Measured properties

Q: What superconducting temperature has been measured for Tl2Ba2CuO6 (Tl-2201, overdoped)?
A: 48 K.

Task: give the experimental result for YBa2Cu3O7 (film, 1000 A film on LaAlO3).
Answer: superconducting temperature 90.1 K

Q: What superconducting temperature has been measured for Nb0.60Rh0.40?
A: 4.21 K.

Task: give the experimental result for TlBa2Ca2Cu3O9 (tetragonal).
Answer: superconducting temperature 116 K